Experimental results

## ThS2 (in vacuum)
Measured results
melting point: 1925 °C

## La2S3 (approximate value)
Measured results
melting point: 2099 °C

## Zn (commercial purity, typical value)
Measured results
melting point: 419 °C

## WC (hexagonal, incongruent, to liquid and graphite)
Measured results
melting point: 2780 °C

## Y (β bcc)
Measured results
melting point: 1522 °C

## Na2ThF6 (α)
Measured results
melting point: 708 °C

## UGa3 (Pm-3m, Cu3Au type (L1_2), approximate)
Measured results
melting point: 1300 °C

## MgI2 (P-3m1)
Measured results
melting point: 633 °C